Experimental results

Researchers measured Tl (β, for Tl, 503 to 553 K) and found that its activation energy of diffusion is 20.7 kcal/mol. Researchers measured V (bcc, high-temperature branch of curved Arrhenius plot, for V, 1629 to 2103 K) and found that its activation energy of diffusion is 94.1 kcal/mol. Researchers measured Sn (polycrystal, for Zn, 363 to 505 K) and found that its activation energy of diffusion is 11.8 kcal/mol. When Ag (for Ag, 773 to 1148 K) is measured, the activation energy of diffusion is 45.95 kcal/mol. When Sn (for Cd, along [001], 463 to 498 K) is measured, the activation energy of diffusion is 28.2 kcal/mol. Researchers measured Na (Im-3m, bcc, for Au, 273 to 350 K) and found that its activation energy of diffusion is 2.2 kcal/mol. Researchers measured Ni (for Mn) and found that its activation energy of diffusion is 66.7 kcal/mol. When Al (polycrystal, for Tl, 733 to 863 K) is measured, the activation energy of diffusion is 36.5 kcal/mol. Researchers measured AuCd (Pm-3m, B2, for Au, 573 to 863 K) and found that its activation energy of diffusion is 27.9 kcal/mol. Researchers measured Ti (Im-3m, β (bcc), low-temperature range of non-Arrhenius data, for Mn, 1173 to 1523 K) and found that its activation energy of diffusion is 33.7 kcal/mol. Researchers measured UO2 (ceramic, sintered pellets, 97.4% dense, for Kr) and found that its activation energy of diffusion is 59 kcal/mol. Researchers measured In (randomly oriented crystals, for Au, 293 to 413 K) and found that its activation energy of diffusion is 6.7 kcal/mol. When Fe (γ, for Fe) is measured, the activation energy of diffusion is 64 kcal/mol. Researchers measured Fe0.938Si0.062 (Im-3m, alpha, for S, 1173 to 1573 K) and found that its activation energy of diffusion is 49.7 kcal/mol. Researchers measured Mo0.111Ti0.889 (intrinsic diffusion coefficient, for Mo) and found that its activation energy of diffusion is 48.7 kcal/mol. Researchers measured Fe0.9Pd0.1 (chemical interdiffusion, for Fe, 1373 to 1523 K) and found that its activation energy of diffusion is 65.4 kcal/mol.